Reported measurements

According to lab measurements, Ti0.92Nb0.08O2 (I41/amd, film, anatase, approximate, polycrystalline, carrier density 1.9-2.0e21 cm-3, Hall) has an electron mobility of 5 cm²/(V s).